Experimental results

NH2OH (solid) | experimental | formation enthalpy -114.3 kJ/mol
Y2O3 | experimental | formation enthalpy -1906.7 kJ/mol
MoBr2 | experimental | formation enthalpy -213 kJ/mol
Ca2Mg5Si8O22(OH)2 (tremolite, 298.15 K) | experimental | formation enthalpy -12320 kJ/mol
ZrS2 (trigonal) | experimental | formation enthalpy -569 kJ/mol
Cs2PuBr6 (298.15 K) | experimental | formation enthalpy -1697.4 kJ/mol
Ag2SeO4 (298 K) | experimental | formation enthalpy -396.22 kJ/mol
Ag3PO4 | experimental | formation enthalpy -988.31 kJ/mol
Na2O2 (298 K) | experimental | formation enthalpy -504.1 kJ/mol
FeCl3 (298 K) | experimental | formation enthalpy -404.6 kJ/mol
POBr3 (298.15 K) | experimental | formation enthalpy -458.6 kJ/mol
MoO3 (298 K) | experimental | formation enthalpy -746.1 kJ/mol
PbO (massicot, 298 K) | experimental | formation enthalpy -217.3 kJ/mol
TiBr3 (trigonal, 298 K) | experimental | formation enthalpy -551.9 kJ/mol
MgCl2 (298 K) | experimental | formation enthalpy -641.83 kJ/mol
CdS (α, 298 K) | experimental | formation enthalpy -162 kJ/mol
P4S10 (298 K) | experimental | formation enthalpy -364 kJ/mol
TiB (298 K) | experimental | formation enthalpy -160.2 kJ/mol
InSb (F-43m, zincblende, 298 K) | experimental | formation enthalpy -33.5 kJ/mol
In2O3 | experimental | formation enthalpy -923 kJ/mol
NH4Br (solid, 298 K) | experimental | formation enthalpy -270.3 kJ/mol
NbF5 (298 K) | experimental | formation enthalpy -1810 kJ/mol
Ca4Ti3O10 (orthorhombic, 298 K) | experimental | formation enthalpy -5671.8 kJ/mol
FeS (α, 298 K) | experimental | formation enthalpy -96.2 kJ/mol
BaCl2 (α, 298 K) | experimental | formation enthalpy -859 kJ/mol
NaHSO4 (298 K) | experimental | formation enthalpy -1105 kJ/mol
As (β, 298 K) | experimental | formation enthalpy 4 kJ/mol
Ag2O (Pn-3m, Cu2O type, 298 K) | experimental | formation enthalpy -31 kJ/mol
FeTiO3 (ilmenite, 298 K) | experimental | formation enthalpy -1236.6 kJ/mol
C8Cs (from graphite and excess metal) | experimental | formation enthalpy -84.5 kJ/mol
V2O3 (R-3c, Al2O3 type) | experimental | formation enthalpy -1238 kJ/mol
Ag2Se (α, 298 K) | experimental | formation enthalpy -40.129 kJ/mol